Laboratory data

composition & method & resistivity [μΩ cm] \\
\hline
Cu0.99Co0.01 (1 at.% impurity dissolved in Cu) & experiment & 8.6 \\
TiB2 (polycrystal, 98.2% pure, 99% dense, B/Ti = 1.97, 298 K) & experiment & 7.4 \\
Al65Cu20Co15 (decagonal quasicrystal, in the basal plane, 298 K) & experiment & 405 \\
Cu (polycrystal, electrodeposited, acid sulfate bath without additives, coarse columnar) & experiment & 1.7 \\
Ag (350 K) & experiment & 1.9 \\
WC (293 K) & experiment & 12 \\
Bi (trigonal, in the basal plane, 273 K) & experiment & 107 \\
Fe78Mo4B17Si (amorphous, melt-spun ribbon) & experiment & 140 \\
Ni0.724Co0.059Fe0.215Mn0.002 (composition converted from weight percent) & experiment & 15 \\
Ho (ideal, residual resistivity subtracted, 150 K) & experiment & 56 \\
Ag0.397Pd0.603 (350 K) & experiment & 42 \\
Cu (99.9-99.95% purity) & experiment & 1.7 \\
Mo (conductivity, ideal phonon-limited part, 300 K) & experiment & 5.3 \\
Tl (P63/mmc, hcp, 273 K) & experiment & 16 \\
Mn (complex cubic) & experiment & 160 \\
Mn1.075Sb (P63/mmc, NiAs type, at the Curie temperature, 516 K) & experiment & 252 \\
Fe (polycrystal, 100 K) & experiment & 1.3 \\
Sm (polycrystal, α, 298 K) & experiment & 94 \\
Cu (annealed, 473 K) & experiment & 3 \\
Pb (99.73+% purity, 293 K) & experiment & 21 \\
Mg (hexagonal, mean over crystal directions, 273 K) & experiment & 3.9 \\
KC8 (stage-1 graphite intercalation compound, conductivity, in the basal plane, 298 K) & experiment & 9.1 \\
Ag (Fm-3m, fcc, 273 K) & experiment & 1.5 \\
Mn (α, resistivity minimum, antiferromagnetic state, 94 K) & experiment & 132 \\